## Si (read from graphs of D against T, for As)
Measured results
diffusion prefactor D0: 10 cm²/s

## Fe (bcc, for N)
Measured results
diffusion prefactor D0: 0.005 cm²/s